Experimental results

By experiment, one obtains for CdTe (300 K) a static permittivity of 10.5.

By experiment, one obtains for BaSO4 (orthorhombic, along [010], 298 K) a static permittivity of 12.52.

Measurements on Pb0.505Ca0.495Fe0.5167W0.0333Nb0.45O3 (ceramic, microwave) yield a static permittivity of 109.4.

By experiment, one obtains for Cr2O3 a static permittivity of 11.9.